Researchers measured K3Na(SO4)2 (glaserite) and found that its density is 2.662 g/cm³.
Researchers measured Ni(IO3)2(H2O)2 (β, 298 K) and found that its density is 4.01 g/cm³.
When Sm is measured, the density is 7.504 g/cm³.
When Te (metallic tellurium, 293 K) is measured, the density is 6.24 g/cm³.
Researchers measured In2Cl4 and found that its density is 3.65 g/cm³.
When PtBr2 is measured, the density is 6.659 g/cm³.
Researchers measured HgSO4 (Pmn21) and found that its density is 6.47 g/cm³.
Researchers measured K4MnCl6 (293 K) and found that its density is 2.312 g/cm³.
Researchers measured Ba3As2 (288 K) and found that its density is 4.1 g/cm³.
Researchers measured GeO2 (hexagonal quartz type) and found that its density is 4.228 g/cm³.
Researchers measured Cr2AlC (polycrystal) and found that its density is 5.24 g/cm³.
When SiO2 (amorphous, commercial fused silica, 99.5% SiO2) is measured, the density is 2.2 g/cm³.